Laboratory data

SiO2 (quartz, Y-cut, thickness shear) was studied experimentally, and its piezoelectric coefficient d26 equals 4.4 pC/N.

BaMgF4 (isothermal, 293 K) was studied experimentally, and its piezoelectric coefficient d26 equals -5.3 pC/N.